SiC (F-43m, zincblende, 298 K) | experimental | zone-centre LO phonon 962 cm⁻¹
SiC (F-43m, 3C, 298 K) | experimental | zone-centre LO phonon 971 cm⁻¹
Ga0.496In0.504P (film, InP-like LO mode, spontaneously ordered alloy, 298 K) | experimental | zone-centre LO phonon 360 cm⁻¹
ZnS0.072Se0.928 (lower-frequency of two LO modes) | experimental | zone-centre LO phonon 250 cm⁻¹
CdF2 (Fm-3m, fluorite, 298 K) | experimental | zone-centre LO phonon 380 cm⁻¹
CaF2 | experimental | zone-centre LO phonon 463 cm⁻¹
NH4Br (solid) | experimental | zone-centre LO phonon 224 cm⁻¹
GaN (P63mc, wurtzite, A1, low temperature) | experimental | zone-centre LO phonon 737 cm⁻¹
FeO (Fm-3m, rock salt, nonstoichiometric Fe(1-x)O, 298 K) | experimental | zone-centre LO phonon 493.5 cm⁻¹
CdS0.54Se0.46 (E1, lower of two modes, in the basal plane) | experimental | zone-centre LO phonon 206.5 cm⁻¹
ZnO (P63mc, wurtzite, A1) | experimental | zone-centre LO phonon 574.5 cm⁻¹
CdS (P63mc, wurtzite, E1) | experimental | zone-centre LO phonon 300 cm⁻¹
SiC | experimental | zone-centre LO phonon 969.66 cm⁻¹
SiC (P63mc, α, wurtzite, E1) | experimental | zone-centre LO phonon 970 cm⁻¹
NaI (Fm-3m, rock salt) | experimental | zone-centre LO phonon 178 cm⁻¹
SnTe (approximate, p-type (1.5-2.2e20 cm-3), essentially unscreened, low temperature) | experimental | zone-centre LO phonon 130 cm⁻¹
ZnTe (300 K) | experimental | zone-centre LO phonon 205 cm⁻¹
Cd0.9Mn0.1Te (CdTe-like mode, 298 K) | experimental | zone-centre LO phonon 161 cm⁻¹
AlN (P63mc, wurtzite, E1) | experimental | zone-centre LO phonon 917 cm⁻¹
C (Fd-3m, diamond, TO and LO equal) | experimental | zone-centre LO phonon 1332.5 cm⁻¹
SiC (F-43m, 3C) | experimental | zone-centre LO phonon 972.7 cm⁻¹
Hg0.8Cd0.2Te (F-43m, zincblende, lower of two LO modes, 77 K) | experimental | zone-centre LO phonon 137 cm⁻¹
NaCl (at 77 or 295 K) | experimental | zone-centre LO phonon 260 cm⁻¹
CsBr (Pm-3m, CsCl type) | experimental | zone-centre LO phonon 113 cm⁻¹
CdS (P63mc, wurtzite, E1, in the basal plane) | experimental | zone-centre LO phonon 301 cm⁻¹
ZnO (P63mc, wurtzite, E1, 298 K) | experimental | zone-centre LO phonon 595 cm⁻¹
GaN (F-43m, film, zincblende) | experimental | zone-centre LO phonon 737 cm⁻¹
SiC (film, β, zincblende, film on Si) | experimental | zone-centre LO phonon 969 cm⁻¹
BP (F-43m, sphalerite) | experimental | zone-centre LO phonon 831 cm⁻¹
FeO (Fm-3m, B1 (NaCl), wüstite, approximate value, slightly nonstoichiometric FeO1-x, 298 K) | experimental | zone-centre LO phonon 530 cm⁻¹
CdSe (P63mc, wurtzite, E1) | experimental | zone-centre LO phonon 213.9 cm⁻¹
ZnS0.6Se0.4 (S-like (ZnS-like) mode of two-mode mixed crystal) | experimental | zone-centre LO phonon 336 cm⁻¹